Reported measurements

## Fe (873 K)
Measured results
linear thermal expansion coefficient: 14.7 10⁻⁶/K

## ThSiO4 (β, monoclinic, along c, 1173 K)
Measured results
linear thermal expansion coefficient: 4.1 10⁻⁶/K

## BAs (F-43m, zincblende)
Measured results
linear thermal expansion coefficient: 3.85 10⁻⁶/K

## Mg2Al4Si5O18 (cordierite, mean linear, 373 to 473 K)
Measured results
linear thermal expansion coefficient: 0.6 10⁻⁶/K

## HfO2 (monoclinic, along a, 301 to 1176 K)
Measured results
linear thermal expansion coefficient: 7.5 10⁻⁶/K

## W (wire)
Measured results
linear thermal expansion coefficient: 4.8 10⁻⁶/K

## Pu (α, monoclinic, average)
Measured results
linear thermal expansion coefficient: 55 10⁻⁶/K

## CaMn0.9Nb0.1O3 (powder, orthorhombic perovskite, in air, may include chemical expansion, along a, 298 to 1173 K)
Measured results
linear thermal expansion coefficient: 9.5 10⁻⁶/K

## Al (99.8% purity)
Measured results
linear thermal expansion coefficient: 23.5 10⁻⁶/K

## WSi2 (273 to 1473 K)
Measured results
linear thermal expansion coefficient: 7.9 10⁻⁶/K

## Pb (chemical lead, typical value, 298 K)
Measured results
linear thermal expansion coefficient: 29.3 10⁻⁶/K

## La0.8Sr0.2Co0.8Fe0.2O3 (perovskite, temperature range not clearly stated)
Measured results
linear thermal expansion coefficient: 19.3 10⁻⁶/K

## ZrO2 (ceramic, monoclinic, mean up to the upper temperature)
Measured results
linear thermal expansion coefficient: 6.5 10⁻⁶/K

## U (α, 298 to 935 K)
Measured results
linear thermal expansion coefficient: 20 10⁻⁶/K

## BeO (ceramic, 99% beryllia, 298 to 473 K)
Measured results
linear thermal expansion coefficient: 5 10⁻⁶/K

## Zn(PO3)2 (amorphous)
Measured results
linear thermal expansion coefficient: 5.8 10⁻⁶/K

## C (Fd-3m, diamond)
Measured results
linear thermal expansion coefficient: 1.5 10⁻⁶/K

## Os (in the basal plane, 400 K)
Measured results
linear thermal expansion coefficient: 4.16 10⁻⁶/K

## Cr2O3 (ceramic, 298 to 373 K)
Measured results
linear thermal expansion coefficient: 8 10⁻⁶/K

## Ti (α, mean from 20 °C, 293 to 673 K)
Measured results
linear thermal expansion coefficient: 9.7 10⁻⁶/K

## BeO (P63mc, B4, in the basal plane)
Measured results
linear thermal expansion coefficient: 5.3 10⁻⁶/K

## Sb2Te3 (573 to 773 K)
Measured results
linear thermal expansion coefficient: 12 10⁻⁶/K

## TiB2 (ceramic, commercial ceramic, 293 to 1273 K)
Measured results
linear thermal expansion coefficient: 8.2 10⁻⁶/K

## TaC (Fm-3m, NaCl type, nominal 20-1000 C mean, from bond distances, 293 to 1273 K)
Measured results
linear thermal expansion coefficient: 7 10⁻⁶/K